## Ni (extrapolated to 0 K, 0 K)
Lab-measured results
density: 9 g/cm³

## Si3N4 (ceramic)
Lab-measured results
density: 3.2 g/cm³

## BaCo0.5Re0.5O3 (perovskite, from unit-cell volume)
Lab-measured results
density: 7.7 g/cm³

## Mn0.10Ti0.90O (Fm-3m, NaCl type, pycnometric, includes lattice vacancies)
Lab-measured results
density: 4.8 g/cm³

## Mn (γ)
Lab-measured results
density: 6.4 g/cm³

## Cu9S5 (digenite)
Lab-measured results
density: 5.6 g/cm³

## ZnTe (F-43m, zincblende, 300 K)
Lab-measured results
density: 5.6 g/cm³

## RbEuGeS4 (monoclinic, calculated from X-ray cell)
Lab-measured results
density: 3.9 g/cm³

## NiSO4(H2O)6 (C2/c, β, monoclinic)
Lab-measured results
density: 2 g/cm³

## FeSO4(H2O) (monoclinic, 298 K)
Lab-measured results
density: 3 g/cm³

## Au (gold, 298 K)
Lab-measured results
density: 19 g/cm³

## KCl0.205Br0.795 (298 K)
Lab-measured results
density: 2.6 g/cm³

## Ca(OH)2 (portlandite)
Lab-measured results
density: 2.2 g/cm³

## ZnGa2Se4 (defect chalcopyrite, structure type marked uncertain)
Lab-measured results
density: 5.2 g/cm³

## (NH4)3HfF7
Lab-measured results
density: 2.8 g/cm³

## AgCl (Fm-3m, chlorargyrite, rock salt, 299 K)
Lab-measured results
density: 5.6 g/cm³

## Zn(H2O)4(N5)2(H2O)4 (205 K)
Lab-measured results
density: 1.7 g/cm³

## Al2O3 (γ, true density)
Lab-measured results
density: 3.6 g/cm³

## B (rhombohedral, 293 K)
Lab-measured results
density: 2.3 g/cm³

## Co9S8 (Fm-3m, pentlandite)
Lab-measured results
density: 5.3 g/cm³

## (NH4)2CrO4 (Pm)
Lab-measured results
density: 1.9 g/cm³

## TiO2 (P42/mnm, rutile, specific gravity, approximate, synthetic)
Lab-measured results
density: 4.3 g/cm³

## YbB4 (tetragonal, theoretical density)
Lab-measured results
density: 7.2 g/cm³

## Sr(Co0.5Nb0.5)O3 (perovskite-type)
Lab-measured results
density: 5.8 g/cm³